GaN (P63mc, wurtzite, E1-LO, 300 K) | experimental | highest zone-centre phonon 741 cm⁻¹
CdS (P63mc, wurtzite, E1(LO) mode) | experimental | highest zone-centre phonon 305 cm⁻¹
SrF2 (Fm-3m, fluorite, F1u LO mode) | experimental | highest zone-centre phonon 391 cm⁻¹